GaP (300 K) was studied experimentally, and its thermal conductivity equals 110 W/(m K).

As measured, U0.8Pu0.2O2 (1000 K) is found to have a thermal conductivity of 2.6 W/(m K).

Ru was studied experimentally, and its thermal conductivity equals 105.1 W/(m K).

Al6Si2O13 (ceramic, mullite, 373 K) was studied experimentally, and its thermal conductivity equals 6.3 W/(m K).

As measured, PbBi2S4 (total, n-type, 710 K) is found to have a thermal conductivity of 0.57 W/(m K).

As measured, SnSe (Pnma, undoped, along a, 298 K) is found to have a thermal conductivity of 1.2 W/(m K).

As measured, SiO2 (quartz, along c, 773 K) is found to have a thermal conductivity of 4.4 W/(m K).

SiC (ceramic, α, sintered, 3.10 g/cm3, 473 K) was studied experimentally, and its thermal conductivity equals 102.6 W/(m K).

HfB2 (293 K) was studied experimentally, and its thermal conductivity equals 105 W/(m K).

Si3N4 (ceramic, sintered 1900 °C 48 h, Y2O3 + MgO additives, 298 K) was studied experimentally, and its thermal conductivity equals 111 W/(m K).

UO2 (2000 K) was studied experimentally, and its thermal conductivity equals 2.7 W/(m K).

As measured, ThO2 (sample density 568.7 lbm/ft3, 600 K) is found to have a thermal conductivity of 6.58 W/(m K).

As measured, Sm2O3 (Ia-3, cubic, Mn2O3 type) is found to have a thermal conductivity of 2.07 W/(m K).

As measured, Cu (oxygen free, 99.9% pure, 373 K) is found to have a thermal conductivity of 391 W/(m K).

W (1000 K) was studied experimentally, and its thermal conductivity equals 118 W/(m K).

Ir (800 K) was studied experimentally, and its thermal conductivity equals 125 W/(m K).

Ag3AsS3 (R3c, proustite, in the basal plane, 300 K) was studied experimentally, and its thermal conductivity equals 0.092 W/(m K).

GaAs0.98N0.02 (approximate value) was studied experimentally, and its thermal conductivity equals 27 W/(m K).

Al2O3 (alumina, 373 K) was studied experimentally, and its thermal conductivity equals 31 W/(m K).

As measured, CaO (ceramic, rough value, 673 K) is found to have a thermal conductivity of 9 W/(m K).

Zr0.949Y0.051O1.974 (ceramic, tetragonal, 4.7 wt% yttria, 99% dense, sintered with alumina aid) was studied experimentally, and its thermal conductivity equals 1.8 W/(m K).

As measured, Cu is found to have a thermal conductivity of 401.28 W/(m K).

Si (film, polycrystalline, LPCVD, 1 um thick, P-doped 4.1e19 cm-3, 300 K) was studied experimentally, and its thermal conductivity equals 49.1 W/(m K).

Al (99.75% pure, 83 K) was studied experimentally, and its thermal conductivity equals 255.86 W/(m K).